Experimental results

[measured] Li3GaN2 (cubic, experimental, not X-ray density): density = 3.35 g/cm³
[measured] BaMoO4 (I41/a, scheelite, X-ray density): density = 4.87 g/cm³